{"formula": "Gd3Fe5O12 (along [100], 298 K)", "source": "experimental", "saturation magnetostriction [10⁻⁶]": 0}
{"formula": "Fe80P14B6 (amorphous)", "source": "experimental", "saturation magnetostriction [10⁻⁶]": 26}